## TlSbTe2 (α-NaFeO2 type, lattice part)
Experimental results
thermal conductivity: 0.6 W/(m K)